Experimental results

[experimental] Dy: work function = 3.2 eV